Experiments find that C (powder, graphite, graphitized carbon black, isosteric heat, for cis-pent-2-ene) has a heat of adsorption of 7.6 kcal/mol.
Experiment gives C (graphite, isosteric, zero-coverage limit, for C3H8, 258.2 to 296.7 K) a heat of adsorption of 6.5 kcal/mol.
Experiments find that EuCl3 (physical adsorption, Langmuir, moderate coverage, for H2, 293 to 513 K) has a heat of adsorption of 4.1 kcal/mol.
Experiment gives Ir ((321) face, initial, low coverage (maximum value), for Xe) a heat of adsorption of 7.8 kcal/mol.